Values from experiment

In the laboratory, C (powder, graphite) shows a mean surface energy of 0.11 J/m².
In the laboratory, Al2O3 (R-3c, α (corundum)) shows a mean surface energy of 2.6 J/m².
According to lab measurements, Al (polycrystal) has a mean surface energy of 1.1 J/m².
According to lab measurements, Cu (solid-vapour) has a mean surface energy of 1.6 J/m².
In the laboratory, Mo (Im-3m, bcc) shows a mean surface energy of 2.2 J/m².
According to lab measurements, Cu (solid-vapour surface free energy, 1273 K) has a mean surface energy of 1.6 J/m².
According to lab measurements, Ag (923 to 1123 K) has a mean surface energy of 1.1 J/m².
According to lab measurements, Ag (solid-vapour, at the melting point) has a mean surface energy of 1.1 J/m².
According to lab measurements, Fe (Im-3m, δ, 1723 K) has a mean surface energy of 2.2 J/m².
According to lab measurements, Pt (polycrystal) has a mean surface energy of 2.3 J/m².
According to lab measurements, Pd has a mean surface energy of 2.1 J/m².
According to lab measurements, TiO2 (P42/mnm, powder, rutile, surface enthalpy, from enthalpy versus surface area of nanoparticles, preliminary) has a mean surface energy of 2.2 J/m².
In the laboratory, Sn (at melting point) shows a mean surface energy of 0.68 J/m².
In the laboratory, Zn (solid at melting point) shows a mean surface energy of 0.83 J/m².
In the laboratory, Pt (at high temperature, in vacuum or inert gas) shows a mean surface energy of 2.1 J/m².
In the laboratory, Fe (δ (bcc), may be adjusted to stated temperature, 1723 K) shows a mean surface energy of 1.9 J/m².
According to lab measurements, NaCl (powder, surface enthalpy, not free energy) has a mean surface energy of 0.3 J/m².
According to lab measurements, Na (Im-3m, bcc) has a mean surface energy of 0.22 J/m².
In the laboratory, CaO (total surface energy (enthalpy), 296 K) shows a mean surface energy of 1.3 J/m².
According to lab measurements, Ni (at unstated elevated temperature) has a mean surface energy of 1.9 J/m².
In the laboratory, Al2O3 (R-3c, corundum (α)) shows a mean surface energy of 2.6 J/m².
According to lab measurements, Au (solid-vapor, high temperature) has a mean surface energy of 1.4 J/m².
According to lab measurements, CdO (powder, rough surface enthalpy from heat of dissolution of powder) has a mean surface energy of 0.5 J/m².
According to lab measurements, CeO2 (surface enthalpy, hydrated surface, averaged over facets) has a mean surface energy of 0.86 J/m².
According to lab measurements, Cu (just below melting point, approximate) has a mean surface energy of 1.6 J/m².
According to lab measurements, Ag (polycrystal) has a mean surface energy of 1.1 J/m².
According to lab measurements, K (Im-3m, bcc) has a mean surface energy of 0.15 J/m².
According to lab measurements, Au (crystal-vapor, generally at elevated temperature) has a mean surface energy of 1.5 J/m².
According to lab measurements, Au (solid-vapor) has a mean surface energy of 1.4 J/m².
In the laboratory, Ag (solid-vapour, without oxygen, elevated temperature) shows a mean surface energy of 1.2 J/m².